Measured properties

Q: What unit cell has been measured for Cu0.132Zn0.868 (ϵ, hexagonal)?
A: a = 2.76 Å, c = 4.289 Å.

Task: give the experimental result for Na2Ti2O5 (orthorhombic).
Answer: unit cell a = 13.52 Å, b = 16.69 Å, c = 3.81 Å

Task: give the experimental result for SrZrO3.
Answer: unit cell a = 4.088 Å

Q: What unit cell has been measured for Pb(UO2)(TeO3)2 (moctezumite)?
A: a = 7.819 Å, b = 7.07 Å, c = 13.836 Å.

Task: give the experimental result for NdGaO3 (orthorhombic).
Answer: unit cell a = 5.431 Å, b = 5.499 Å, c = 7.71 Å

Q: What unit cell has been measured for Pd (cF4, 298 K)?
A: a = 3.89 Å.

Task: give the experimental result for Ag2HgI4 (F-43m, α, 323 K).
Answer: unit cell a = 6.38 Å

Q: What unit cell has been measured for AlSb (zincblende, 298 K)?
A: a = 6.136 Å.

Task: give the experimental result for CaMnSiO4 (olivine, 298 K).
Answer: unit cell a = 4.944 Å, b = 11.19 Å, c = 6.529 Å

Q: What unit cell has been measured for LiVO3 (monoclinic, cell setting with beta 93.33 deg)?
A: a = 9.542 Å, b = 8.406 Å, c = 5.874 Å.

Task: give the experimental result for Cs3Re3Br12 (orthorhombic).
Answer: unit cell a = 11.1 Å, b = 14.6 Å, c = 14.6 Å

Q: What unit cell has been measured for Pb4Sn4FeSb2S13 (incaite)?
A: a = 17.29 Å, b = 5.79 Å, c = 5.83 Å.

Task: give the experimental result for Si (powder, powder annealed in vacuum, 298 K).
Answer: unit cell a = 5.431 Å

Task: give the experimental result for Zn(NH3)4I2 (Pmnb setting).
Answer: unit cell a = 7.538 Å, b = 10.396 Å, c = 13.098 Å

Task: give the experimental result for Na88(H2O)220Si104Al88O384 (Fd-3, FAU, hydrated zeolite Na-X).
Answer: unit cell a = 25.028 Å

Q: What unit cell has been measured for Li2SiO3 (orthorhombic)?
A: a = 5.395 Å, b = 9.36 Å, c = 4.675 Å.